Laboratory data

composition	pressure derivative of the bulk modulus (experimental)
Cu (isothermal)	5.2
Mg3Al2Si3O12 (powder, pyrope, isothermal)	3.3
Fe2SiO4 (α (olivine), 300 K)	5.2
AgCl0.566Br0.434	6.77
SiO2 (P42/mnm, powder, stishovite (rutile type), isothermal, data to 53.2 GPa)	4.29
GaAs (F-43m, zincblende)	4.49
FeS (Pnma, MnP type, high-pressure phase, fitted to 3.6-6.4 GPa data, 298 K)	5
GaAs (F-43m, zincblende)	4.67
Co2SiO4 (Fd-3m, powder, spinel)	4
Fe2GeO4	4.9
NaAl3Si3O10(OH)2 (paragonite)	5.5
CaO (Fm-3m, rock salt, adiabatic modulus, isothermal pressure derivative, 298 K)	4.83
NaCl (Fm-3m, rock salt, isothermal bulk modulus, 293 K)	5.13
Al2O3 (R-3c, polycrystal, corundum, adiabatic modulus, 298 K)	3.98
MnO (AF rB1 (rhombohedrally distorted B1))	4.8
GaSb (4-coordinated)	4.8
SiO2 (P42/mnm, stishovite, isothermal, two-parameter fit, 298 K)	5.7
MgCO3	2.3
NaF (Fm-3m, NaCl structure, isothermal, dB_T/dP, 298 K)	5.25
Mg3Al2(SiO4)3 (Ia-3d, pyrope)	4.4
ZnAl2O4 (Fd-3m, gahnite, isothermal, third-order Birch-Murnaghan)	4.9
CsBr (Pm-3m, CsCl structure, adiabatic modulus, 300 K)	4.85
MgAl2O4 (Fd-3m, spinel)	4.89
BaTe (8-coordinate, high-pressure phase)	4.6
TeO2 (amorphous)	6.4
Cu (298 K)	5.587
GdMnO3 (Pnma, orthorhombic, Birch-Murnaghan fit)	3.2
Mg0.42Fe0.54O (Fm-3m, halite)	5.5
Mg2SiO4 (ringwoodite)	4.5
MgO (adiabatic)	3.85
V	3.5
PbF2 (PbCl2 type)	7